Measured properties

Experiment gives Na2CdSn2Se6 (orthorhombic, calculated from X-ray cell) a density of 4.427 g/cm³.